Laboratory data

Experiments find that HfV2H4.53 (Fd-3m, powder, C15 (MgCu2 type)) has a unit cell of a = 7.83 Å. Experiments find that NiP3 (NiP3 type) has a unit cell of a = 7.821 Å. Experiment gives Ce6Si4S17 (triclinic) a unit cell of a = 8.958 Å, b = 10.002 Å, c = 14.265 Å. Experiment gives Ho3Ni7B2 (P63/mmc, 298 K) a unit cell of a = 5.051 Å. Experiment gives Co3Sn2S2 (rhombohedral, 298 K) a unit cell of a = 5.369 Å, c = 13.175 Å. Experiment gives Ba(Nd0.67W0.33)O3 ((NH4)3FeF6 type) a unit cell of a = 8.513 Å. Experiment gives KCa4B22O32(OH)10Cl(H2O)4 (volkovskite) a unit cell of a = 6.575 Å, b = 23.921 Å, c = 6.522 Å. Experiment gives WSi2 (I4/mmm, MoSi2 type) a unit cell of a = 3.212 Å, c = 7.835 Å. Experiments find that PtTe (rhombohedral, hexagonal axes) has a unit cell of a = 3.963 Å, c = 19.98 Å. Experiments find that Ce (β, hexagonal, 298 K) has a unit cell of a = 3.681 Å, c = 11.857 Å. Experiment gives LiZn (δ'', cF16) a unit cell of a = 6.22 Å. Experiments find that CuSiO2(OH)2 (dioptase, phenacite type) has a unit cell of a = 14.61 Å, c = 7.8 Å. Experiments find that SrTlP3O9(H2O)4 has a unit cell of a = 9.106 Å, b = 15.296 Å, c = 8.272 Å. Experiment gives Cr0.96Nb0.04 (Cr-side solubility limit) a unit cell of a = 2.885 Å. Experiments find that YbFe2O4 (R-3m) has a unit cell of a = 3.455 Å, c = 25.054 Å. Experiment gives TlBa2Ca3Cu4O11 (tetragonal Tl-1234) a unit cell of a = 3.86 Å, c = 19.01 Å. Experiments find that Na8Al6Si6O24(OH)2(H2O)2 (P63, hydroxycancrinite) has a unit cell of a = 12.74 Å, c = 5.182 Å. Experiment gives HoB6 (polycrystal) a unit cell of a = 4.096 Å. Experiments find that AgGaTe2 (I-42d, chalcopyrite) has a unit cell of a = 6.288 Å, c = 11.949 Å. Experiment gives Se (P3121, hexagonal A8) a unit cell of a = 4.346 Å, c = 4.954 Å. Experiments find that CeCu8Mn3 (Ce(Mn0.55Ni0.45)11 type, approximate composition, Mn-rich limit) has a unit cell of a = 8.432 Å, c = 4.987 Å. Experiment gives Tl3TiF6 a unit cell of a = 8.88 Å. Experiment gives BaSnF4 (powder, tetragonal, prepared by dry reaction at high temperature) a unit cell of c = 11.336 Å. Experiment gives AgTlPbAs2S5 (hatchite, triclinic) a unit cell of c = 8.01 Å.